SiC by measurement -> Young's modulus 430 GPa
TiN (ceramic, hot isostatically pressed at 180 MPa, about 99.3% dense) by measurement -> Young's modulus 465 GPa
Cd by measurement -> Young's modulus 55.2 GPa
Au (hard drawn) by measurement -> Young's modulus 80.5 GPa
Co72.5Si12.5B15 (amorphous, melt-spun wire, 100-160 um diameter) by measurement -> Young's modulus 120 GPa
Fe (Im-3m, α, bcc, along [111]) by measurement -> Young's modulus 290 GPa
Cu (film, 500 nm electroplated, aged 7 days in air, annealed 200 C then 250 C) by measurement -> Young's modulus 135.26 GPa
UO2 (polycrystal, cubic, isotropic average from single-crystal data, 293 K) by measurement -> Young's modulus 230 GPa